Experimental results

When MoSi2 (ceramic, tetragonal) is measured, the linear thermal expansion coefficient is 8.1 10⁻⁶/K.
Researchers measured Ca0.015Mg0.305Fe0.68SiO3 (ferrohypersthene, along c, 293 to 1123 K) and found that its linear thermal expansion coefficient is 15 10⁻⁶/K.
When UO2 (particle size 0-5 um, on heating, 300 to 673 K) is measured, the linear thermal expansion coefficient is 9.1 10⁻⁶/K.
Researchers measured MgCO3 (magnesite, in the basal plane, 313 K) and found that its linear thermal expansion coefficient is 6 10⁻⁶/K.
When SiC (ceramic, hot isostatically pressed, >99.5% SiC, zero porosity, guideline value, 303 to 1773 K) is measured, the linear thermal expansion coefficient is 4.5 10⁻⁶/K.
When Pu (δ' (tetragonal), mean over axes, 738 to 758 K) is measured, the linear thermal expansion coefficient is -16 10⁻⁶/K.
Researchers measured ZrO2 (monoclinic, along b, 300 to 1383 K) and found that its linear thermal expansion coefficient is 1.9 10⁻⁶/K.
When Ag3SbS3 (pyrargyrite, in the basal plane, 313 K) is measured, the linear thermal expansion coefficient is 20 10⁻⁶/K.